Reported measurements

As measured, KBr (approximate, for K) is found to have a vacancy migration energy of 64 kJ/mol. NaCl (for Na) was studied experimentally, and its vacancy migration energy equals 70 kJ/mol. NaCl (for Na) was studied experimentally, and its vacancy migration energy equals 77 kJ/mol. NaBr (approximate, for Br) was studied experimentally, and its vacancy migration energy equals 113 kJ/mol.